Reported measurements

formula, source, resistivity [μΩ cm]
"Cs (residual resistivity subtracted, 295 K)", experimental, 20
Cu0.8785Au0.1215 (300 K), experimental, 7.3
"Rb (conductivity, 298 K)", experimental, 11.6
Cu (293 K), experimental, 1.62
"TlMo6O17 (along b, 300 K)", experimental, 560
"Ag (99.78% purity, 293 K)", experimental, 1.59
TaSi2 (approximate value), experimental, 70
"Cu0.882Ni0.118 (nominal composition, converted from wt%)", experimental, 14.96
"Pb (film, electrodeposited from fluosilicic acid bath)", experimental, 20
"Pd (polycrystal, 900 K)", experimental, 29.4
"Zr (α, purest samples, 273 K)", experimental, 41
"Cs (conductivity, solid, 300 K)", experimental, 22.2
"Al (conductivity, 99.995% Al, highest value found, 293 K)", experimental, 2.65
"Ag (commercial purity, 298 K)", experimental, 1.59
Ru, experimental, 7.41
Ti (high-purity), experimental, 42
Co (673 K), experimental, 26.56
"Au0.153Pd0.847 (polycrystal, 273 K)", experimental, 18.86
MnAl3, experimental, 500
"La (Fm-3m, fcc, ideal resistivity, impurity part subtracted, 273.15 K)", experimental, 65
Tl (195 K), experimental, 11.8
"Ta (polycrystal, bcc, annealed, 99.98 wt%)", experimental, 12.5
"TaSi2 (P6222, CrSi2 type)", experimental, 38
"TiB2 (P6/mmm, ceramic, >95% dense, 298 K)", experimental, 20.4
"Cu0.756Au0.244 (alloy, 50 wt% Cu, 293 K)", experimental, 11.2
Pd0.2Ag0.8 (293 K), experimental, 15
"TiC (ceramic, 98% TiC, 3-10% porosity, 293 K)", experimental, 100
"Sm (total resistivity, including residual, 100 K)", experimental, 60.8
"Mo (heading says room temperature, text says near 0 C)", experimental, 5.03
"Tc (hcp, 298 K)", experimental, 20
"CoPdO2 (R-3m, delafossite, in the basal plane, 298 K)", experimental, 2
Tb, experimental, 120